Laboratory data

formula, source, elastic constant C12 [GPa]
"Sn (I41/amd, β, 301 K)", measured, 58.5
"H2 (solid, deuterium (D2), 4.2 K)", measured, 0.29
"K (Im-3m, bcc, 295 K)", measured, 3.15
"Y3Al5O12 (cubic, 298 K)", measured, 106.4
GaN (hexagonal), measured, 160
"NaCl (Fm-3m, halite, 500 K)", measured, 12.32
Cu0.829Zn0.171 (300 K), measured, 109.7
Co2SiO4 (700 K), measured, 94.3
"Co (P63/mmc, hcp, adiabatic, 298 K)", measured, 165
Ag (fcc), measured, 94
Mo (bcc), measured, 176
"(NH4)2Cd2(SO4)3 (P213, cubic)", measured, 29.5
"GaP (F-43m, cubic ZnS structure)", measured, 62.5
KF (298 K), measured, 14.27
"CO (α, 61 K)", measured, 1.44
CdTe (293 K), measured, 37.4